Measured properties

In the laboratory, Mg3Si2O5(OH)4 (serpentine, 298 K) shows a standard entropy of 53.1 cal/(mol K). In the laboratory, HfC (298 K) shows a standard entropy of 9.85 cal/(mol K). In the laboratory, SrSiO3 (298 K) shows a standard entropy of 23 cal/(mol K). According to lab measurements, PdTe2 (298 K) has a standard entropy of 30.25 cal/(mol K).